Values from experiment

Measurements on Ti (polycrystal, β, low-activation-energy term of two-exponential fit, for P, 1218 to 1873 K) yield a diffusion prefactor D0 of 0.00362 cm²/s.

By experiment, one obtains for Ni (chemical diffusion, up to solubility limit, for C, 1003 to 1293 K) a diffusion prefactor D0 of 2.48 cm²/s.

Measurements on Si (least-squares fit of all diffusivity results, for Fe, 293 to 1523 K) yield a diffusion prefactor D0 of 0.0013 cm²/s.

By experiment, one obtains for Ti (beta, first of two exponential terms, for Co, 1183 to 1923 K) a diffusion prefactor D0 of 0.012 cm²/s.